Al (unalloyed construction-grade aluminium) | experimental | density 2700 kg/m³
Cu | experimental | density 8858 kg/m³
Al2O3 (α, long fibre, about 10 um diameter) | experimental | density 3900 kg/m³
SiC (filament) | experimental | density 3200 kg/m³
LiMn2O4 (298 K) | experimental | density 4210 kg/m³
Al (approximate rounded engineering value) | experimental | density 2700 kg/m³
Zr (polycrystal, 1000 K) | experimental | density 6420 kg/m³
Tm (polycrystal, 100 K) | experimental | density 9360 kg/m³